## CsMnCl3(H2O)2 (orthorhombic, three-dimensional ordering)
Measured results
Néel temperature: 4.89 K

## Er (upper of two magnetic transitions)
Measured results
Néel temperature: 84 K

## Fe2TiO4 (spinel)
Measured results
Néel temperature: 120 K

## FeTe1.95 (approximate)
Measured results
Néel temperature: 85 K

## NiAs2O4
Measured results
Néel temperature: 53.5 K

## GdFeO3 (perovskite, rare-earth sublattice ordering, not Fe)
Measured results
Néel temperature: 2.2 K

## IrMn3 (Pm-3m, L12 (AuCu3 type), depends on atomic order)
Measured results
Néel temperature: 960 K

## K2IrCl6 (cubic)
Measured results
Néel temperature: 3.05 K

## FeMn (Fm-3m, fcc)
Measured results
Néel temperature: 510 K

## FeBO3 (R-3c, calcite, weak ferromagnetism from canting)
Measured results
Néel temperature: 348 K

## USb2 (P4/nmm, Cu2Sb type)
Measured results
Néel temperature: 206 K

## Mn0.3Fe0.7Ge (P213, B20, helimagnetic ordering)
Measured results
Néel temperature: 210 K

## CaMnO3 (approximate; paramagnetic to canted antiferromagnetic)
Measured results
Néel temperature: 120 K

## SmCoSi2 (Cmcm, CeNiSi2 type)
Measured results
Néel temperature: 4 K

## Mn3Ge2 (transition from ferromagnetic to antiferromagnetic on cooling)
Measured results
Néel temperature: 164 K

## NaNiO2
Measured results
Néel temperature: 20 K

## Fe2O3 (Ia-3, film, β, bixbyite, onset of magnetic hyperfine splitting)
Measured results
Néel temperature: 106.5 K

## KCoF3 (Pm-3m, polycrystal, cubic perovskite)
Measured results
Néel temperature: 114 K

## TmFeO3 (perovskite)
Measured results
Néel temperature: 631 K

## Sc2FeIr5B2 (approximate)
Measured results
Néel temperature: 190 K

## MnInCrS4 (Fd-3m, spinel)
Measured results
Néel temperature: 13 K

## Ca2Fe2O5 (orthorhombic)
Measured results
Néel temperature: 720 K

## EuFe2As2 (I4/mmm, ThCr2Si2 type, spin-density-wave order of Fe sublattice, approximate, for Fe)
Measured results
Néel temperature: 200 K

## DyFeO3 (perovskite, Fe sublattice)
Measured results
Néel temperature: 645 K

## Pr3Ni
Measured results
Néel temperature: 2 K

## Cr2O3 (crystal No. 1)
Measured results
Néel temperature: 307.5 K

## Rb2RuCl5(H2O)
Measured results
Néel temperature: 2.5 K

## SrFeO2 (infinite-layer)
Measured results
Néel temperature: 473 K

## TbIr2Si2 (P)
Measured results
Néel temperature: 13 K

## MnI2
Measured results
Néel temperature: 3.4 K

## Mn(OH)2 (P-3m1, trigonal)
Measured results
Néel temperature: 12 K

## Bi2Fe4O9 (Pbam, ceramic, mullite-type orthorhombic)
Measured results
Néel temperature: 260 K